Researchers measured ZnSe (at 60 nm) and found that its extinction coefficient is 0.15. When Ag (at 226 nm) is measured, the extinction coefficient is 1.1. Researchers measured Fe (yellow light) and found that its extinction coefficient is 3.4. Researchers measured Pt (film, at 667 nm) and found that its extinction coefficient is 3.7.